## HfC (Fm-3m, NaCl type, indentation)
Experimental results
hardness: 28 GPa

## TiB2 (ceramic, hot hardness series, 473 K)
Experimental results
hardness: 15 GPa